Reported measurements

composition, source, thermal conductivity [W/(m K)]
VC0.90 (293 K), measured, 9.79
"SrTiO3 (lattice part, 300 K)", measured, 12
MoSi2 (293 K), measured, 62.8
"SiO2 (amorphous, fused silica, 100 K)", measured, 0.69